Experimental results

compound	Young's modulus (measured) [GPa]
SiC (ceramic, pressureless sintered with aids, density 3.13 g/cm3)	440
Si (5 um thick SOI layer, along [110])	157
TiO2 (ceramic)	283
La (P63/mmc, hcp)	38.4
La50Al35Ni15 (amorphous, bulk metallic glass)	41
MoS2 (2D material)	270
Au (single crystal or bulk)	80
Ni (commercial purity, 99.0% min)	207
Al (Fm-3m, fcc)	70.6
Au	80
NaCl (Fm-3m, rock salt, along [111])	32.2
Ti (polycrystal, commercial purity, 298 K)	105